Reported measurements

By experiment, one obtains for LiB3O5 (Pna21, x, y, z axes as labelled in source, along z) a linear thermal expansion coefficient of 34 10⁻⁶/K.
Measurements on K (293 K) yield a linear thermal expansion coefficient of 82.8 10⁻⁶/K.